[experimental] SiO2 (quartz, along y-axis): transverse speed of sound = 3800 m/s
[experimental] (PbS)1.18(TiS2)2 (polycrystal, VT1 mode, governed by interlayer bonding, textured polycrystal, in the basal plane): transverse speed of sound = 1120 m/s
[experimental] TiO2 (P42/mnm, rutile, polarised [1-10], from elastic constants and density, along [110]): transverse speed of sound = 3378 m/s
[experimental] Ag: transverse speed of sound = 1640 m/s
[experimental] Au (along [100]): transverse speed of sound = 1526 m/s
[experimental] Al2O3 (ceramic, sintered, density 3.66 g/cm3, 295 K): transverse speed of sound = 5900 m/s
[experimental] TiO2 (P42/mnm, rutile, polarised in (001) plane, from elastic constants and density, along [001]): transverse speed of sound = 5424 m/s
[experimental] PbS (along [100]): transverse speed of sound = 1818 m/s